Na2Ni(SO4)2(H2O)4 (at 589 nm, middle principal value) | experimental | refractive index 1.5
ZrSiO4 (I41/amd, at 589 nm, zircon, natural crystal, minor impurities, in the basal plane) | experimental | refractive index 1.9